Measurements on LiNbO3 (at 435.8 nm, 5 mol% MgO-doped, Li/Nb = 0.97, in the basal plane) yield a refractive index of 2.3863. By experiment, one obtains for C (diamond, red light) a refractive index of 2.41. Measurements on CaZn2(PO4)2(H2O)2 (Pmma, at 589 nm, scholzite, greatest principal value) yield a refractive index of 1.596. By experiment, one obtains for PbFe3(AsO4)(SO4)(OH)6 (R-3m, at 589 nm, beudantite, in the basal plane) a refractive index of 1.96. By experiment, one obtains for Ca2SiO2(OH)3F (at 589 nm, bultfonteinite, middle principal value) a refractive index of 1.59. By experiment, one obtains for Y2O3 (Ia-3, at 570 nm, 300 K) a refractive index of 1.915. Measurements on Mn3(OH)2(B(OH)4)(PO4) (Pnma, at 589 nm, seamanite, middle principal value) yield a refractive index of 1.663. Measurements on (ZrO2)0.8714(Yb2O3)0.1286 yield a refractive index of 2.11.